cerium dicarbide
Gap: 0 eV

CePt2Si2
Gap: 0 eV

Ce3Br(SiS4)2
Gap: 2.82 eV

Ce3Pt3Sb4
Gap: 0.08 eV